Experimental results

composition	unit cell (experimental)
NaTlO2 (cubic, disordered NaCl type)	a = 4.76 Å
K3PaF8 (Fm-3m, fcc)	a = 9.235 Å
Sr2.63La0.37Ge0.63Sb2.37Se8 (orthorhombic)	a = 12.537 Å, b = 4.348 Å, c = 28.812 Å
Al4.20Fe0.30Si1.50O9.74 (mullite type)	a = 7.569 Å, b = 7.716 Å, c = 2.895 Å